Reported measurements

Ta2O5 (film) was studied experimentally, and its breakdown field equals 6 MV/cm. Al2O3 (ceramic, 99.5% pure, ac, 6.35 mm thick, 298 K) was studied experimentally, and its breakdown field equals 0.087 MV/cm.